Values from experiment

Measurements on ZnS (F-43m, sphalerite, natural low-iron cleiophane, specific gravity) yield a density of 4.1 g/cm³.
Measurements on NbSe2 yield a density of 6.2 g/cm³.